{"formula": "Cs", "source": "experimental", "resistivity [μΩ cm]": 18}
{"formula": "Bi (polycrystal, annealed at 125 C, 273 K)", "source": "experimental", "resistivity [μΩ cm]": 106.8}
{"formula": "Lu (at normal temperature, along a)", "source": "experimental", "resistivity [μΩ cm]": 75.6}
{"formula": "Fe52Co10Nb8B30 (amorphous, 298 K)", "source": "experimental", "resistivity [μΩ cm]": 232}
{"formula": "Pt (film, sputtered film, 100 nm thick, 300 K)", "source": "experimental", "resistivity [μΩ cm]": 20.2}
{"formula": "Cu4Al3 (monoclinic)", "source": "experimental", "resistivity [μΩ cm]": 12.2}
{"formula": "Ni2MnGa (magnetic shape memory material, martensitic state)", "source": "experimental", "resistivity [μΩ cm]": 80}
{"formula": "Be (hexagonal, in the basal plane, 273 K)", "source": "experimental", "resistivity [μΩ cm]": 3.12}
{"formula": "Fe0.923Si0.077 (nominal 4 wt% Si, 293 K)", "source": "experimental", "resistivity [μΩ cm]": 62}
{"formula": "Ir (electrical conductivity)", "source": "experimental", "resistivity [μΩ cm]": 5.29}
{"formula": "Fe (ideally pure, 200 K)", "source": "experimental", "resistivity [μΩ cm]": 5.3}
{"formula": "Cr (aged electrolytic chromium, 80 K)", "source": "experimental", "resistivity [μΩ cm]": 2.01}